{"formula": "Mn2O3 (bixbyite, 298.15 K)", "source": "experimental", "standard entropy [J/(mol K)]": 113.7}
{"formula": "Se (hexagonal, 298 K)", "source": "experimental", "standard entropy [J/(mol K)]": 42.442}
{"formula": "MoO2", "source": "experimental", "standard entropy [J/(mol K)]": 46}
{"formula": "InAs (298 K)", "source": "experimental", "standard entropy [J/(mol K)]": 74.5}
{"formula": "MgBr2(H2O)6", "source": "experimental", "standard entropy [J/(mol K)]": 397.48}
{"formula": "GeBi2Te4 (298 K)", "source": "experimental", "standard entropy [J/(mol K)]": 354.2}
{"formula": "Cu2O (Pn-3m, cuprite, 298.15 K)", "source": "experimental", "standard entropy [J/(mol K)]": 92.3}
{"formula": "S (α, 298.15 K)", "source": "experimental", "standard entropy [J/(mol K)]": 32.056}
{"formula": "NiFe2O4", "source": "experimental", "standard entropy [J/(mol K)]": 131.8}
{"formula": "TlBr (298 K)", "source": "experimental", "standard entropy [J/(mol K)]": 127.4}
{"formula": "K (Im-3m, bcc, 298.15 K)", "source": "experimental", "standard entropy [J/(mol K)]": 64.67}
{"formula": "HgO (red, 298.15 K)", "source": "experimental", "standard entropy [J/(mol K)]": 70.3}